Values from experiment

By experiment, one obtains for W (2300 K) a linear thermal expansion coefficient of 7.26 10⁻⁶/K.
By experiment, one obtains for BaTh(VO4)2 (monoclinic, along c, 298 K) a linear thermal expansion coefficient of 10 10⁻⁶/K.
By experiment, one obtains for ZnO (P63mc, wurtzite, approximate, along c, 300 K) a linear thermal expansion coefficient of 2.9 10⁻⁶/K.
By experiment, one obtains for Ta (bcc) a linear thermal expansion coefficient of 5.9 10⁻⁶/K.
Measurements on Au (single crystal or bulk, 298 K) yield a linear thermal expansion coefficient of 14.3 10⁻⁶/K.
By experiment, one obtains for Nb (Im-3m, bcc, 273 to 373 K) a linear thermal expansion coefficient of 7.2 10⁻⁶/K.
By experiment, one obtains for Sn (Fd-3m, α (grey)) a linear thermal expansion coefficient of 5.3 10⁻⁶/K.
By experiment, one obtains for Au0.120Ag0.880 (273 to 373 K) a linear thermal expansion coefficient of 18.2 10⁻⁶/K.